- AlN (film, effective thin-film e31,f; sputtered on Si): piezoelectric coefficient e31 (lab-measured) -1.3 C/m²